In the laboratory, Mg5(SiO4)2(OH)2 (chondrodite, synthetic, isothermal, 298 K) shows a bulk modulus of 116 GPa.
According to lab measurements, Ca3Al2(SiO4)3 (Ia-3d, grossular garnet, adiabatic, near end-member composition, 298 K) has a bulk modulus of 168 GPa.
According to lab measurements, Zn4Si2O7(OH)2(H2O) (Imm2, hemimorphite, adiabatic, Voigt-Reuss-Hill average from single-crystal moduli, 298 K) has a bulk modulus of 74 GPa.
In the laboratory, TlBr (Pm-3m, CsCl type, adiabatic, 700 K) shows a bulk modulus of 15 GPa.
In the laboratory, Hf (300 K) shows a bulk modulus of 109 GPa.
In the laboratory, Co (hcp) shows a bulk modulus of 191 GPa.
According to lab measurements, GaAs (adiabatic, 300 K) has a bulk modulus of 76 GPa.
In the laboratory, N2O (Pa-3, low-temperature limit) shows a bulk modulus of 6.7 GPa.
In the laboratory, RbBr (160 K) shows a bulk modulus of 15 GPa.
According to lab measurements, ZnAl2O4 (Fd-3m, powder, spinel, isothermal, 2nd-order Birch-Murnaghan fit, K'=4 fixed, 500 K) has a bulk modulus of 192 GPa.
According to lab measurements, KCl (Fm-3m, NaCl structure, adiabatic) has a bulk modulus of 18 GPa.
In the laboratory, Fe0.8Mg1.2SiO4 (Fd-3m, powder, ringwoodite (spinel), K' = 5.4) shows a bulk modulus of 183 GPa.
In the laboratory, Ti (measurement temperature between 1 and 300 K) shows a bulk modulus of 105 GPa.
According to lab measurements, KMnF3 (Pm-3m, perovskite, isothermal, 298 K) has a bulk modulus of 63 GPa.
In the laboratory, PbTe (Fm-3m, NaCl-type, adiabatic, 298 K) shows a bulk modulus of 40 GPa.
According to lab measurements, C (diamond) has a bulk modulus of 442 GPa.